Measured properties

By experiment, one obtains for AgSbSe2 (film, cubic, indirect, polycrystalline film, optical transmittance and reflectance) an optical gap of 0.95 eV.

By experiment, one obtains for SnO2 (film, direct allowed, 908 nm thick on quartz, UV-VIS transmission Tauc plot) an optical gap of 3.52 eV.

Measurements on Ag2Ga2SiS6 (300 K) yield an optical gap of 2.35 eV.

By experiment, one obtains for SnO2 (film, sputtered in 2% O2/Ar at 500 C substrate, Tauc plot) an optical gap of 3.9 eV.

Measurements on In2S3 (film, β, Sn-doped, Sn:In molar ratio 0.5%, direct-gap Tauc fit, Tauc plot) yield an optical gap of 2.75 eV.

By experiment, one obtains for LiNbO3 (most frequently cited value; crystals commonly congruent, Li-deficient, optical absorption) an optical gap of 3.78 eV.

By experiment, one obtains for ZnO (direct, approximate, photocatalyst material, diffuse reflectance) an optical gap of 3.2 eV.

Measurements on Na0.76K0.04Ba0.2Nb0.72Sb0.08Ti0.2O3 (ceramic, direct-gap Tauc plot, UV-visible Tauc plot) yield an optical gap of 3.24 eV.

By experiment, one obtains for Bi2Te3 (R-3m, optical measurement, 298 K) an optical gap of 0.14 eV.

Measurements on Te (approximate; one of two optical values listed, optical absorption, 298 K) yield an optical gap of 0.32 eV.

Measurements on TiO2 (amorphous, film, direct-allowed Tauc plot, e-beam evaporated, weak anatase XRD peak, Tauc plot, 298 K) yield an optical gap of 3.23 eV.

By experiment, one obtains for BN (film, absorption edge, stoichiometric film) an optical gap of 5.9 eV.